Cu2CdSnS4 is characterized by a band gap of about 1.38 eV.

E_g(Ca2Sn) = 0.9 eV.

E_g(BaSn2S5) = 2.35 eV.

Another example is NaK3Sn3Se8, with a band gap of 2.2 eV.